Measurements on Se (2s, for Se) yield a core-level binding energy of 1654 eV. Measurements on Ge (3d5/2, for Ge) yield a core-level binding energy of 29 eV. By experiment, one obtains for PrBa0.5Sr0.5Co2O5 (Pm-3m, cubic perovskite, 2p3/2, Co3+ component; oxygen content 5+delta; one value for Ba-deficient series x=0-0.08, for Co) a core-level binding energy of 777.4 eV. Measurements on Bi0.9Ho0.1FeO3 (film, 2p3/2, fitted Fe3+ component, for Fe, 298 K) yield a core-level binding energy of 711.87 eV. By experiment, one obtains for Ho (4d, for Ho) a core-level binding energy of 160 eV. Measurements on Tm (3p1/2, for Tm) yield a core-level binding energy of 2090 eV. Measurements on AlF3 (powder, α, F 1s, main species, referenced to Au 4f7/2 at 84 eV, for F) yield a core-level binding energy of 687.9 eV. By experiment, one obtains for BaO (1s, C 1s set at 284.9 eV, for O) a core-level binding energy of 528.5 eV. By experiment, one obtains for Ru(NH3)6Cl3 (3d5/2, for Ru) a core-level binding energy of 282.1 eV. Measurements on Tm2O3 (4d, for Tm) yield a core-level binding energy of 180 eV. Measurements on Li2CO3 (film, 1s, component of mixed surface layer on Li, LiPF6 electrolyte, for Li) yield a core-level binding energy of 55 eV. By experiment, one obtains for Co (2p1/2, for Co) a core-level binding energy of 793.2 eV.